Measured properties

formula & method & activation energy of diffusion [eV] \\
\hline
ZnCr2O4 (for Cr) & experiment & 3.5 \\
Si (rapid thermal processing, from doped polysilicon layer, for B, along [100], 1323 to 1423 K) & experiment & 2.76 \\
Al2O3 (for O) & experiment & 6.5917 \\
Ag (dilute impurity diffusion, for Cu) & experiment & 2 \\